Values from experiment

compound, source, electron mean free path [nm]
"Ni81Fe19 (spin-up (majority) electrons only, approximate)", experimental, 4.6
"Au (film, hot electrons at 0.85 eV, films on Ge and Si, 298 K)", experimental, 23
Pb (273 K), experimental, 6.25
Ni (film), experimental, 20.2
"Ag (film, non-annealed evaporated film, Fuchs-Sondheimer analysis with specularity p = 0)", experimental, 42.8
Co (373 K), experimental, 17